When Si (majority carrier, 298 K) is measured, the hole mobility is 400 cm²/(V s).

Researchers measured Ga2O3 (β, 300 K) and found that its hole mobility is 0.2 cm²/(V s).

When Bi9Sb31Te60 (3.9e+19 carriers per cm³, p-type, Hall, 300 K) is measured, the hole mobility is 190 cm²/(V s).

Researchers measured Ba8.01Ga15.88Zn0.009Sn30.11 (I-43m, type-VIII clathrate, p-type, Ga flux, Hall, 300 K) and found that its hole mobility is 1.8 cm²/(V s).

Researchers measured AlSb (p-type, hole density about 1e16 cm-3 at 300 K, Hall, 300 K) and found that its hole mobility is 400 cm²/(V s).

When Si (light doping, 1e14 cm-3, 298 K) is measured, the hole mobility is 470 cm²/(V s).

Researchers measured MgO (Fm-3m, halite, photoconductivity by holes, 298 K) and found that its hole mobility is 2 cm²/(V s).

When Ge (lattice scattering range, 298 K) is measured, the hole mobility is 1700 cm²/(V s).

Researchers measured Al0.3Ga0.7As (film, 1e+16 carriers per cm³, p-type, unintentionally doped, MOVPE at 720 C, 77 K) and found that its hole mobility is 400 cm²/(V s).

When C (Fd-3m, diamond, type II diamond, drift, 300 K) is measured, the hole mobility is 1600 cm²/(V s).

Researchers measured GaSb (F-43m, 1e+19 carriers per cm³, zincblende, 300 K) and found that its hole mobility is 300 cm²/(V s).

When ZnSiAs2 (I-42d, 1e+16 carriers per cm³, p-type, from stoichiometric melt, Hall, 298 K) is measured, the hole mobility is 22 cm²/(V s).